- NaNdS2 (R-3m, α-NaFeO2 type): unit cell (experimental) a = 4.1 Å, c = 19.9 Å
- Cr3B4 (Ta3B4 type): unit cell (experimental) a = 2.986 Å, c = 2.952 Å
- Mg2Ca (P63/mmc, hexagonal): unit cell (experimental) a = 6.225 Å, c = 10.18 Å
- Ta6Ni8Be15 (Fm-3m, G phase, Mg6Cu16Si7 type): unit cell (experimental) a = 10.68 Å
- SrTiO3 (cubic): unit cell (experimental) a = 3.905 Å
- Ca3AlAs3 (orthorhombic): unit cell (experimental) a = 12.212 Å, b = 4.201 Å, c = 13.434 Å
- K2La2Ti3O10 (I4/mmm, Ruddlesden-Popper type): unit cell (experimental) a = 3.877 Å, c = 29.824 Å
- Mg1.0133Fe1.98V0.0067O4 (Fd-3m, ceramic, spinel, slowly cooled at 10 C/h): unit cell (experimental) a = 8.367 Å
- BaLa0.5Nb0.5O3 (tetragonal perovskite, cell of 8 formula units): unit cell (experimental) a = 8.607 Å, c = 8.69 Å
- Mg3(H2O)6(B2(OH)6(PO4)2) (lüneburgite, triclinic): unit cell (experimental) a = 6.348 Å, b = 9.803 Å, c = 6.298 Å
- Pr2SnS5 (orthorhombic, axis setting with a < b): unit cell (experimental) a = 7.819 Å, b = 11.214 Å
- Re (hexagonal): unit cell (experimental) a = 2.757 Å, c = 4.463 Å
- AlN (hexagonal): unit cell (experimental) a = 3.112 Å, c = 4.982 Å
- LiCoPO4 (olivine, Pnmb setting): unit cell (experimental) a = 5.922 Å, b = 10.202 Å, c = 4.699 Å
- TbCrO3 (orthorhombic): unit cell (experimental) a = 5.291 Å
- K2PaF7 (monoclinic): unit cell (experimental) b = 6.76 Å, c = 8.24 Å
- LaSrVO4 (I4/mmm, Ruddlesden-Popper type): unit cell (experimental) a = 3.869 Å, c = 12.652 Å
- Rb5(UO2)2(OH)4F5(H2O)1.5 (tetragonal): unit cell (experimental) a = 6.695 Å, c = 7.96 Å
- Nb2O5 (B, 298 K): unit cell (experimental) a = 12.73 Å, b = 4.88 Å, c = 5.56 Å
- BaTiO3 (film, epitaxial on SrTiO3(100), Pt-capped): unit cell (experimental) a = 3.96 Å, c = 4.08 Å
- MgSiO3 (enstatite): unit cell (experimental) a = 18.23 Å, b = 8.817 Å, c = 5.181 Å
- Co(NH3)6(BF4)3 (J2_1 or related cubic structure): unit cell (experimental) a = 11.23 Å
- U5O13 (orthorhombic): unit cell (experimental) a = 6.74 Å, b = 31.7 Å, c = 8.27 Å
- Ce2O3 (hexagonal): unit cell (experimental) a = 3.892 Å, c = 6.059 Å